Reported measurements

composition & method & thermal conductivity [W/(m K)] \\
\hline
SiO2 (amorphous, fused silica, 373 K) & experiment & 1.48 \\
NdP5O14 (monoclinic I, along a) & experiment & 2.1 \\
Zr5Si3 (293 K) & experiment & 12.142 \\
TiNiSn (F-43m, half-Heusler, 298 K) & experiment & 9.3 \\